Measured properties

compound	defect level above the valence band (experimental) [eV]
Si (donor, (+/0), for FeB pair)	0.1
GaAs (film, epitaxial, n-type, Cr-doped, for Cr, 300 K)	0.78
GaAs (simple acceptor, for Pb)	0.12
Si (deep acceptor, for Zn)	0.32
GaAs (Cr3+/Cr4+ hole trap, Ga site, approximate optical threshold, low temperature, for Cr)	0.45
Si0.75Ge0.25 (radiation-induced, p-type B-doped, for interstitial boron-substitutional carbon pair)	0.13
Ge (interstitial, deep donor, for Cu)	0.23
InSb (acceptor, lower of two levels, for Ag)	0.023
CuGaS2 (I-42d, chalcopyrite, acceptor, for Cu vacancy)	0.15
Ge (for Mn)	0.16
SiC (4H, acceptor, for B)	0.3
GaAs (acceptor, for Sn)	0.17
GaAs (acceptor, substitutional, for Fe, 4.2 K)	0.49
GaAs (acceptor, extrapolated to 0 K, for Cr)	0.69
GaN (acceptor, approximate, from broad emission band assuming conduction band to acceptor recombination, for Li, 2 K)	0.75
Sn (gray, α, acceptor, for Mg)	0.001
GaAs (acceptor, assignment disputed, for As vacancy)	0.12
Ge (first ionization level, for Au)	0.05
Zn0.82Mn0.18Se (acceptor, Ni2+ to Ni+ optical ionization, for Ni, 5 K)	1.812
NiO (acceptor, on Ni site, approximate value, for Li)	0.3
C (diamond, acceptor ionisation energy, for B)	0.37
Si (band of levels, after plastic deformation, for dislocation)	0.42
CuGaS2 (chalcopyrite, acceptor, for Cu vacancy, 5 K)	0.15
Si (donor, interstitial Cr, substitutional B, for Cr-B pair)	0.28
Si (acceptor, substitutional, for Tl)	0.246
ZnGeP2 (I-42d, chalcopyrite, acceptor, thermal activation energy, for Ga)	0.31
Si (double acceptor, (0/-), substitutional, for Cd)	0.55
Ge (double acceptor, second level, substitutional, for Zn)	0.09
Si (acceptor, for Ga, 298 K)	0.07
Si (donor, for interstitial Cu-substitutional Cu pair)	0.1
GaAs (hole trap HL1, thermal emission energy, for Cr)	0.886
Si (donor, for Cr-B pair)	0.29